Er0.9Pr0.1 (polycrystal) by measurement -> Néel temperature 63 K
YBa2Cu3O6.18 (plane Cu2 ordering) by measurement -> Néel temperature 368 K
TbAgSn by measurement -> Néel temperature 31 K
DyMnO3 (perovskite, onset of spin density wave order) by measurement -> Néel temperature 39 K
CaMnBi2 (P4/nmm, ZrCuSi2 type) by measurement -> Néel temperature 250 K
Na2IrO3 by measurement -> Néel temperature 15 K
YbFeO3 by measurement -> Néel temperature 627 K
GdFeO3 (ordering of Fe ions) by measurement -> Néel temperature 650 K
Nd3Ga5O12 (Ia-3d, garnet) by measurement -> Néel temperature 0.52 K
SmFeAsO (Sm sublattice ordering, first-order, Fe orders much higher) by measurement -> Néel temperature 4.7 K
V2O3 by measurement -> Néel temperature 150 K
Gd3Co by measurement -> Néel temperature 127 K